SnI4 (129I, relative to ZnTe source, for I, 80 K) by measurement -> isomer shift 0.43 mm/s
FeC0.0683 (Fm-3m, austenite, vs alpha-Fe at room temperature; Fe with one nearest C (ordered-model fit), for Fe) by measurement -> isomer shift -0.007 mm/s
Eu2CuO4 (I4/mmm, ceramic, T', relative to EuF3; sintered 1000 C, argon annealed 875 C, for Eu, 298 K) by measurement -> isomer shift 0.819 mm/s
NH4SbClF3 (relative to InSb, for Sb) by measurement -> isomer shift -5.62 mm/s
CaLaBaCu2.91Fe0.09O7 (P4/mmm, relative to metallic Fe at RT; doublet E, Fe clusters in Cu(1) sites, for Fe, 298 K) by measurement -> isomer shift -0.055 mm/s
Fe2(SO4)3 (against stainless steel source at room temperature, for Fe, 298 K) by measurement -> isomer shift 0.64 mm/s
BaFe11MnO19 (hexaferrite, 2b site, relative to alpha-Fe, for Fe, 80 K) by measurement -> isomer shift 0.32 mm/s
CuFeS2 (chalcopyrite, tetragonal, relative to stainless steel, for Fe, 80 K) by measurement -> isomer shift 0.36 mm/s
Fe3O4 (magnetite, Fe2.5+ B site, against metallic Fe, for Fe, 298 K) by measurement -> isomer shift 0.66 mm/s
Fe2P2O7 (powder, against alpha-Fe; Fe2+ site 1 (73% area), for Fe, 295 K) by measurement -> isomer shift 1.23 mm/s
KIO4 (127I, relative to I in ZnTe, for I, 4.2 K) by measurement -> isomer shift 0.7 mm/s
Fe5C2 (χ, against α-Fe; site with smallest field, for Fe, 298 K) by measurement -> isomer shift 0.3 mm/s
Sb2O3 (relative to InSb, for Sb, 4 K) by measurement -> isomer shift -3.02 mm/s
Rb2Sb2SO4F6 (relative to InSb, for Sb) by measurement -> isomer shift -4.51 mm/s
ZnO (against MgO(Ga) source at 4.2 K, for Zn, 4.2 K) by measurement -> isomer shift -0.021 mm/s
Rb2SbCl6 (Sb(III) site, relative to 121Sb in SnO2, for Sb, 80 K) by measurement -> isomer shift -19.2 mm/s
Y1.5Gd1.5Al0.6Cr0.6Fe3.8O12 (Ia-3d, powder, garnet, against α-Fe at room temperature; octahedral (a) site, for Fe, 298 K) by measurement -> isomer shift 0.37 mm/s
Fe20Si13O44(OH)11 (deerite, relative to Fe metal; site B, octahedral Fe3+, for Fe, 298 K) by measurement -> isomer shift 0.45 mm/s
InSb (relative to 121Sb in SnO2, for Sb, 80 K) by measurement -> isomer shift -8.4 mm/s
Eu2O3 (151Eu, against EuF3.2H2O, for Eu) by measurement -> isomer shift 1.06 mm/s
AuZn (relative to Au in Pt (197Au, 77 keV), for Au) by measurement -> isomer shift 1.37 mm/s
Fe3O4 (against stainless steel source; B sites, averaged Fe(II)/Fe(III), for Fe, 300 K) by measurement -> isomer shift 0.7 mm/s
EuSO4 (powder, vs EuF3, for Eu, 298 K) by measurement -> isomer shift -13.82 mm/s
EuCoO3 (against 151Sm(SmF3) source, for Eu, 77.4 K) by measurement -> isomer shift 0.81 mm/s